Measured properties

Measurements on Dy (polycrystal, 600 K) yield a density of 8480 kg/m³.

Measurements on Ag (cast-hammered, average, 298 K) yield a density of 10500 kg/m³.